Q: What linear thermal expansion coefficient has been measured for ZnSiP2 (I-42d, chalcopyrite, along c, 298 K)?
A: 1.5 10⁻⁶/K.

Task: give the experimental result for PbSe (298 K).
Answer: linear thermal expansion coefficient 19 10⁻⁶/K

Task: give the experimental result for SiO2 (amorphous, flame fused quartz (Type II), 293 to 573 K).
Answer: linear thermal expansion coefficient 0.59 10⁻⁶/K

Q: What linear thermal expansion coefficient has been measured for LiCl (literature value)?
A: 46 10⁻⁶/K.

Task: give the experimental result for TiC (Fm-3m, rock-salt).
Answer: linear thermal expansion coefficient 8.5 10⁻⁶/K

Task: give the experimental result for ZnS.
Answer: linear thermal expansion coefficient 6.5 10⁻⁶/K

Q: What linear thermal expansion coefficient has been measured for Zr (P63/mmc, α, hcp (A3), Hf content below 0.01%, in the basal plane, 873 K)?
A: 6.945 10⁻⁶/K.

Q: What linear thermal expansion coefficient has been measured for LiLuF4 (I41/a, scheelite, along c, 300 K)?
A: 10.8 10⁻⁶/K.

Q: What linear thermal expansion coefficient has been measured for Fe3O4 (293 K)?
A: 8 10⁻⁶/K.

Task: give the experimental result for Y3Fe4.3Al0.7O12 (polycrystal, 623 K).
Answer: linear thermal expansion coefficient 10 10⁻⁶/K

Task: give the experimental result for ZnO (P63mc, wurtzite, along a).
Answer: linear thermal expansion coefficient 6.5 10⁻⁶/K

Q: What linear thermal expansion coefficient has been measured for Ni0.78Cr0.22 (nichrome, 80 wt% Ni, 20 wt% Cr)?
A: 14 10⁻⁶/K.

Task: give the experimental result for KAlSi2O6 (leucite, non-cubic, mean linear coefficient, 273 to 473 K).
Answer: linear thermal expansion coefficient 13 10⁻⁶/K

Task: give the experimental result for Be (along c, 293 K).
Answer: linear thermal expansion coefficient 8.9 10⁻⁶/K

Q: What linear thermal expansion coefficient has been measured for U (polycrystal, 273 to 373 K)?
A: 13.5 10⁻⁶/K.

Q: What linear thermal expansion coefficient has been measured for Ru (along a, 150 K)?
A: 4.64 10⁻⁶/K.

Q: What linear thermal expansion coefficient has been measured for C (Fd-3m, diamond, 100 K)?
A: 0.05 10⁻⁶/K.

Task: give the experimental result for Fe (150 K).
Answer: linear thermal expansion coefficient 8.2 10⁻⁶/K

Task: give the experimental result for Cr5Si3 (293 to 443 K).
Answer: linear thermal expansion coefficient 6 10⁻⁶/K

Q: What linear thermal expansion coefficient has been measured for Ni (>99% pure)?
A: 13.3 10⁻⁶/K.

Task: give the experimental result for La2Ce2O7 (573 to 1473 K).
Answer: linear thermal expansion coefficient 12.3 10⁻⁶/K

Q: What linear thermal expansion coefficient has been measured for Be (P63/mmc, hcp (A3), in the basal plane)?
A: 14 10⁻⁶/K.

Task: give the experimental result for SiC (ceramic, α, sintered, 973 to 1773 K).
Answer: linear thermal expansion coefficient 6.08 10⁻⁶/K

Q: What linear thermal expansion coefficient has been measured for TiO2 (P42/mnm, rutile, along a, 298 K)?
A: 6.9 10⁻⁶/K.